Laboratory data

[experimental] Fe (α, for N): diffusion prefactor D0 = 0.0014 cm²/s
[experimental] V (for D): diffusion prefactor D0 = 0.00037 cm²/s